Experimental results

Experiments find that Zr0.8B2 (P6/mmm, polycrystal, AlB2 type, arc-melted, not annealed) has a superconducting temperature of 5 K.
Experiments find that La3Co (Al3Ni type, oP16) has a superconducting temperature of 4.01 K.
Experiments find that YBa2Cu3O7 (orthorhombic, slightly oxygen deficient) has a superconducting temperature of 93 K.
Experiment gives YBa2Cu3O7 (optimally doped) a superconducting temperature of 92 K.
Experiments find that Bi2Sr2Ca2Cu3O10 (sample-dependent) has a superconducting temperature of 95 K.
Experiments find that La0.5Th0.5C1.4 (I-43d, Pu2C3 type, carbon content 1.4±0.1; high-pressure synthesis) has a superconducting temperature of 14.2 K.
Experiments find that HgBa2CuO4 (zero pressure) has a superconducting temperature of 96 K.
Experiments find that MoN (hexagonal, ordered) has a superconducting temperature of 12 K.
Experiment gives Zr (ω) a superconducting temperature of 0.65 K.
Experiment gives IrV2 (Pm-3n, A15) a superconducting temperature of 1.39 K.
Experiment gives HgBa2CuO4 (Hg-1201, onset, unspecified excess oxygen) a superconducting temperature of 94 K.
Experiments find that ZrRe2 (Laves) has a superconducting temperature of 6.8 K.
Experiment gives Zr (α) a superconducting temperature of 0.7 K.
Experiment gives HgBa2Ca2Cu3O8 a superconducting temperature of 132 K.
Experiment gives NbN (film, about 5 nm thick film, approximate value) a superconducting temperature of 12 K.
Experiments find that V2Ta (P63/mmc, C14, high-temperature modification) has a superconducting temperature of 10 K.
Experiment gives V3Ga a superconducting temperature of 16.4 K.
Experiments find that B2LuOs (Pnma, oP16 (B2LuRu type)) has a superconducting temperature of 2.66 K.
Experiments find that YFe4P12 (filled skutterdite) has a superconducting temperature of 7 K.
Experiment gives Nb3Bi (Pm-3n, A15, highest reported, composition may deviate from 3:1) a superconducting temperature of 4.5 K.
Experiment gives YBa2(Cu0.97Fe0.03)3O7 (ceramic, nominal Fe content, oxygen content 7-delta) a superconducting temperature of 76.6 K.
Experiments find that LaRu4As12 (Im-3, filled skutterudite, Cd/As flux grown) has a superconducting temperature of 10.45 K.
Experiments find that Tl2Ba2Ca2Cu3O10 (oxygen excess, O10+delta) has a superconducting temperature of 125 K.
Experiment gives Sr0.68La0.32Fe2As2 (film, onset, epitaxial film, maximum of dome) a superconducting temperature of 20.8 K.
Experiment gives Y0.9Pr0.1Ba2Cu3O7 a superconducting temperature of 86 K.
Experiments find that TaN has a superconducting temperature of 10.8 K.
Experiment gives V3Ge (Pm-3n, A15, highest reported at stoichiometric composition) a superconducting temperature of 6 K.
Experiment gives ErBa2Cu3O6.9 (transition width 2 K, oxygen content approximate) a superconducting temperature of 92 K.
Experiments find that La (β) has a superconducting temperature of 6 K.
Experiments find that Cd (bulk, at one atmosphere) has a superconducting temperature of 0.57 K.
Experiments find that Nb3Ge (Pm-3n, A15, onset, unirradiated, as-deposited) has a superconducting temperature of 20.9 K.
Experiment gives SN (polymeric (SN)x chain) a superconducting temperature of 0.3 K.